Reported measurements

compound & method & bond length [Å] \\
\hline
CdSb (approximate, distorted diamond-like arrangement, for Cd-Sb) & experiment & 2.8 \\
Cl2 (solid, intramolecular bond in solid, for Cl-Cl, 160 K) & experiment & 1.979 \\
Mn(NH4)2(SO4)2(H2O)6 (to water O, shortest in octahedron, for Mn-O) & experiment & 2.15 \\
K2Mo6Se6 (P63/m, Tl2Mo6Se6 type, shortest of the Mo-chalcogen distances, for Mo-Se) & experiment & 2.612 \\
NpN (Fm-3m, NaCl type, for Np-N) & experiment & 2.45 \\
TiH2 (CaF2 type, for Ti-H) & experiment & 1.927 \\
CsReCl4 (metal-metal bond in Re3Cl12 cluster, for Re-Re) & experiment & 2.48 \\
CaGa2 (AlB2 type, for Ca-Ga) & experiment & 3.3 \\
BaCrO3 (R-3m, 27R, Cr(2)-O(3), for Cr-O) & experiment & 1.906 \\
KNaThF6 (P-3, for Na-F) & experiment & 2.26 \\
Xe (Fm-3m, fcc, extrapolated to 0 K, for Xe-Xe, 0 K) & experiment & 4.35 \\
K3FeO4 (average Fe-O distance, for Fe-O) & experiment & 1.695 \\